Values from experiment

| formula | transition pressure [GPa], measured |
|---|---|
| CsBr (Pm-3m, B2, to tetragonal, approximate) | 53 |
| NaVO3 (α, approximate, to octahedrally coordinated phase, probably LiNbO3 structure) | 7 |
| HgBr2 (II, to III, 423 K) | 2.5 |
| V (Im-3m, bcc, to rhombohedral, no pressure medium, nonhydrostatic) | 69 |
| Li2IrO3 (β, to monoclinic C2/m, approximate) | 4 |
| Pa (tetragonal, to orthorhombic alpha-U structure) | 77 |
| HgSe (cinnabar, to NaCl structure, on pressure increase, 298 K) | 15 |
| PrFeO3 (orthorhombic distorted perovskite, first-order volume collapse to non-magnetic high-pressure phase, 300 K) | 42 |
| Tl (I, to phase II) | 3.7 |
| LiVO3 (second high-pressure chain phase, to third phase, chain structure retained) | 4.5 |
| B (β, to γ, equilibrium, 2300 K) | 10 |
| GaSb (F-43m, sphalerite, to white-tin structure, 298 K) | 7.7 |
| Ca3Al2Si3O12 (Ia-3d, grossular, to perovskite) | 30 |
| Bi (Bi-II (mC4), to Bi-III, tetragonal incommensurate host-guest structure, 298 K) | 2.8 |
| AgI (approximate, low-pressure phase to high-pressure phase) | 0.3 |
| Mn (I-43m, cI58-Mn, to cI2-W type (bcc), 298 K) | 165 |
| Mg2GeO4 (to amorphous, irreversible, metastable amorphization) | 25 |
| AgI (II, to III, 373.2 K) | 0.27 |
| Y2O3 (Ia-3, C-type, to B-type monoclinic, on compression) | 13 |
| PbO (orthorhombically distorted litharge, to massicot structure, 298 K) | 2.5 |
| Pr (Fm-3m, cF4-Cu type, to hR24-Pr type, 298 K) | 7.4 |
| CO2 (Pa-3, CO2-I, to orthorhombic CO2-III (Cmca)) | 11 |
| Fe2TiO4 (Cmcm, CaTi2O4 type, to Pmma polymorph with ordered octahedral cations, 298 K) | 53 |
| Cs (Im-3m, α (bcc, W type), to β, fcc Cu type) | 2.4 |
| P (to A7 structure, 300 K) | 4.5 |
| NiCoFeCr (fcc, to hcp, approximate, sluggish) | 13 |
| Si (to Si-V, 300 K) | 16 |
| ZnO (P63mc, wurtzite, to rocksalt) | 10 |
| H2O (ice VII, to ice X, hydrogen bond symmetrization, approximate) | 60 |
| LiInCr4O8 (powder, HP-2, to unidentified HP-3 phase, onset, incomplete, on compression, non-hydrostatic) | 35 |
| Na2CsC60 (powder, cubic, to monoclinic polymer, onset on compression, coexists to 1.05 GPa, 298 K) | 0.74 |
| PbTiO3 (tetragonal (I), to cubic; alcohol pressure medium) | 12 |